Experimental results

| composition | refractive index, measured |
|---|---|
| C (at 589 nm, graphite, along c) | 1.8 |